compound, source, Vickers hardness [kgf/mm²]
"CaCO3 (R-3c, (10-11) face, calcite, cleavage face, toward the polar corner, 10 um indent diagonal, Meyer exponent 1.86)", measured, 193
"CuCoNiCrAl3Fe (polycrystal, bcc, as-cast)", measured, 655
"TiN (film, tool coating, representative value)", measured, 2000
SiC (ceramic), measured, 2200